Experiment gives Tl2Cu(SO4)2(H2O)6 (at 589 nm, monoclinic Tutton's salt) a birefringence of 0.019.
Experiment gives AlPO4(H2O)2 (at 589 nm, variscite) a birefringence of 0.03.
Experiments find that AlO(OH) (at 589 nm, boehmite, gamma minus alpha) has a birefringence of 0.02.
Experiment gives AgGaS2 (negative (ne < no)) a birefringence of 0.053.
Experiment gives ZnS (P63mc, at 1400 nm, wurtzite) a birefringence of 0.004.
Experiment gives SiC (at 486 nm, α) a birefringence of 0.048.
Experiments find that Pb2As2O5 (P21/c, at 589 nm, paulmooreite) has a birefringence of 0.11.
Experiment gives Cs2Mn(SO4)2(H2O)6 (at 589 nm, monoclinic Tutton's salt) a birefringence of 0.0079.
Experiment gives TiO2 (P42/mnm, at 589 nm, rutile, uniaxial positive) a birefringence of 0.29.
Experiments find that Rb2Mn(SeO4)2(H2O)6 (at 589 nm, monoclinic Tutton's salt) has a birefringence of 0.016.
Experiment gives Ca2Al2Si3O10(OH)2 (at 589 nm, prehnite) a birefringence of 0.025.
Experiment gives Mg3Si4O10(OH)2 (at 589 nm, talc, gamma minus alpha) a birefringence of 0.05.
Experiments find that SnO2 (P42/mnm, at 578 nm, cassiterite, 808 K) has a birefringence of 0.087.
Experiment gives NaAlSi3O8 (low albite) a birefringence of 0.01.
Experiments find that KMgCl3(H2O)6 (at 589 nm, carnallite) has a birefringence of 0.029.
Experiments find that ZrSiO4 (I41/amd, zircon, visible) has a birefringence of 0.055.
Experiments find that CaWO4 (at 589 nm, scheelite) has a birefringence of 0.016.
Experiments find that Mg3Si4O10(OH)2 (at 589 nm, talc) has a birefringence of 0.05.
Experiments find that CaTiSiO5 (at 589 nm, titanite, mean birefringence) has a birefringence of 0.14.
Experiment gives CaHPO4(H2O)2 (brushite) a birefringence of 0.012.
Experiment gives Cu2(OH)3Cl (at 589 nm, atacamite, gamma minus alpha) a birefringence of 0.049.
Experiment gives ZrSiO4 (I41/amd, at 589 nm, zircon, hyacinth variety) a birefringence of 0.062.
Experiments find that KAl3Si3O10(OH)2 (at 589 nm, muscovite) has a birefringence of 0.04.
Experiments find that TiO2 (Pbca, at 589 nm, brookite) has a birefringence of 0.16.
Experiment gives Al3(OH)3(PO4)2(H2O)5 (at 589 nm, wavellite) a birefringence of 0.025.
Experiment gives MgB2O(OH)6 (at 589 nm, pinnoite) a birefringence of 0.01.
Experiment gives MgAlBO4 (at 589 nm, sinhalite, natural gem) a birefringence of 0.038.
Experiment gives SnO2 (at 589 nm, cassiterite) a birefringence of 0.098.
Experiment gives Ag3SbS3 (at 589 nm, pyrargyrite) a birefringence of 0.2.
Experiments find that TiO2 (P42/mnm, rutile, synthetic) has a birefringence of 0.28.
Experiments find that SiO2 (at 656 nm, quartz) has a birefringence of 0.009.
Experiments find that FeSiO3 (Pbca, at 589 nm, orthoferrosilite (orthopyroxene)) has a birefringence of 0.022.